Measurements on Be3Al2Si6O18 (at 589 nm, beryl, precious beryl) yield a birefringence of 0.007.